composition, source, melting point [°C]
Sr3(PO4)2, lab-measured, 1766
"Pb(Mg0.2167Nb0.4333Ti0.35)O3 (perovskite, approximate)", lab-measured, 1288
W5Si3, lab-measured, 2320
Re, lab-measured, 3190
Na2O, lab-measured, 1134
Ge, lab-measured, 947
"LiAlSiO4 (eucryptite, incongruent)", lab-measured, 1400
CaUO4, lab-measured, 1800